Measured properties

- C (R-3m, graphite, rhombohedral (β), hexagonal axes): unit cell (experimental) a = 2.46 Å, c = 10.1 Å
- VS4 (patronite): unit cell (experimental) a = 6.78 Å, b = 10.42 Å, c = 12.11 Å
- Fe0.988Mn0.012Sb2 (powder, marcasite, 298 K): unit cell (experimental) a = 5.834 Å, b = 6.541 Å, c = 3.201 Å
- Cu2SnS3 (cubic): unit cell (experimental) a = 5.436 Å
- LiNi0.77Co0.1Mn0.1Cr0.03O2 (R-3m, powder, α-NaFeO2 type): unit cell (experimental) a = 2.875 Å, c = 14.199 Å
- MgO (Fm-3m, powder, cubic, minor phase in multiphase phosphor): unit cell (experimental) a = 4.211 Å
- KH2PO4 (tetragonal, 298 K): unit cell (experimental) a = 7.453 Å, c = 6.968 Å
- Yb4As3: unit cell (experimental) a = 8.789 Å
- GaN (film, epitaxial on Si, before heating): unit cell (experimental) a = 3.187 Å, c = 5.185 Å
- Li3TaO4 (β (low-temperature)): unit cell (experimental) b = 8.5 Å
- CsCaF3 (perovskite): unit cell (experimental) a = 4.522 Å
- CaFeSi2O6 (pyroxene, synthetic): unit cell (experimental) a = 9.841 Å, b = 9.027 Å, c = 5.247 Å
- CoNb3Se6 (P63/mmc, powder, Co1/4NbSe2 type): unit cell (experimental) c = 12.384 Å
- EuC6 (P63/mmc, first-stage intercalation compound, hexagonal): unit cell (experimental) a = 4.314 Å
- (NH4)2SrFe(NO2)6 (J2_1 or related): unit cell (experimental) a = 10.36 Å
- CrNiF5(H2O)7 (powder, triclinic, 298 K): unit cell (experimental) a = 6.495 Å, b = 8.885 Å, c = 10.391 Å
- Ce0.504Th0.496 (297 K): unit cell (experimental) a = 5.097 Å
- Yb2PbSe4 (orthorhombic): unit cell (experimental) a = 12.501 Å, b = 4.038 Å, c = 14.707 Å
- Mn3Ga2Ge3O12 (Ia-3d, garnet): unit cell (experimental) a = 12 Å
- K2PbFe(NO2)6 (J2_1 or related structure): unit cell (experimental) a = 10.31 Å
- USi3 (Pm-3m, AuCu3 type, given as U-U distance): unit cell (experimental) a = 4.04 Å
- Ga2Se3 (γ, orthorhombic): unit cell (experimental) a = 7.76 Å, b = 11.64 Å, c = 10.82 Å
- TiO2 (brookite, 553 K): unit cell (experimental) a = 9.175 Å, b = 5.459 Å, c = 5.149 Å
- PbFe0.67W0.33O3 (perovskite, cubic or pseudocubic cell): unit cell (experimental) a = 3.98 Å
- GdPt2Ge2 (I4/mmm, CeAl2Ga2 type): unit cell (experimental) a = 4.36 Å, c = 9.77 Å
- La0.95Dy0.05Mn0.9Zn0.1O3 (polycrystal, orthorhombic Pbnm): unit cell (experimental) a = 5.535 Å, b = 5.507 Å, c = 7.792 Å
- Cu3AsSe4 (F-43m, disordered zincblende, phase stable above 713 K): unit cell (experimental) a = 5.5 Å
- CdO (cubic): unit cell (experimental) a = 4.695 Å
- Ba0.83Al11O17.33 (P63/mmc): unit cell (experimental) a = 5.587 Å, c = 22.721 Å
- AgBr: unit cell (experimental) a = 5.775 Å
- Co2O3 (hexagonal): unit cell (experimental) a = 4.64 Å, c = 5.75 Å
- Zn2(PO4)(OH) (tarbuttite): unit cell (experimental) a = 5.552 Å, b = 5.7 Å, c = 6.471 Å